Measured properties

Measurements on Ni3Sn (LT) yield a unit cell of a = 5.3 Å.